Measured properties

Measurements on PtSn2 (Fm-3m, C1) yield a unit cell of a = 6.433 Å.
Measurements on Hg3S2Cl2 (α (corderoite), body-centred cubic) yield a unit cell of a = 8.905 Å.
Measurements on W5Si3 (I4/mcm, body-centered tetragonal) yield a unit cell of a = 9.64 Å, c = 4.93 Å.
Measurements on PdSc (Pm-3m, CsCl type) yield a unit cell of a = 3.282 Å.
Measurements on PrFe4As12 (Im-3, filled skutterudite) yield a unit cell of a = 8.312 Å.
By experiment, one obtains for Ti (hcp (α)) a unit cell of a = 2.953 Å.
Measurements on Ti yield a unit cell of a = 2.95 Å, c = 4.72 Å.
By experiment, one obtains for CaO (Fm-3m, rock salt, 297 K) a unit cell of a = 4.811 Å.
Measurements on MnS2 (Pa-3, pyrite, 293 K) yield a unit cell of a = 6.102 Å.
By experiment, one obtains for Rb2NpF7 (K2NbF7 type) a unit cell of a = 6.26 Å, b = 13.42 Å, c = 8.9 Å.
By experiment, one obtains for Ba4.5Pr9Ti18O54 (supercell with doubled c, Pnam setting) a unit cell of a = 22.2 Å, b = 12.2 Å, c = 7.6 Å.
By experiment, one obtains for PuOF (P-421m) a unit cell of a = 4.05 Å, c = 5.72 Å.
By experiment, one obtains for Cu2FeSnS4 (I-42m, H2_6) a unit cell of a = 5.47 Å, c = 10.75 Å.
Measurements on LiH (Fm-3m, rock-salt, 7LiH isotopic composition, 413 K) yield a unit cell of a = 4.101 Å.
By experiment, one obtains for MoO0.1F2.9 (Pm-3m, cubic ReO3 structure, oxygen content approximate) a unit cell of a = 3.898 Å.
Measurements on CsZnErTe3 (orthorhombic, 153 K) yield a unit cell of a = 4.36 Å, b = 16.706 Å, c = 11.534 Å.
By experiment, one obtains for MoRh3 (P63/mmc, ε, MgCd3 type) a unit cell of a = 5.456 Å, c = 4.35 Å.
By experiment, one obtains for Al16Ni3Y (orthorhombic) a unit cell of a = 4.08 Å, b = 16.04 Å, c = 27.29 Å.
Measurements on LaTbPbSi2S8 (trigonal) yield a unit cell of a = 8.948 Å, c = 26.509 Å.
Measurements on VN0.72 (Fm-3m, B1 (NaCl)) yield a unit cell of a = 4.06 Å.
Measurements on KTmS2 (R-3m, α-NaFeO2 type) yield a unit cell of a = 3.997 Å, c = 21.84 Å.
By experiment, one obtains for CaHPO4(H2O)2 (brushite) a unit cell of b = 15.15 Å.
By experiment, one obtains for ZrSi a unit cell of a = 6.968 Å, b = 3.778 Å, c = 5.291 Å.
By experiment, one obtains for Be2V (P63/mmc, MgZn2 type (C14)) a unit cell of a = 4.394 Å, c = 7.144 Å.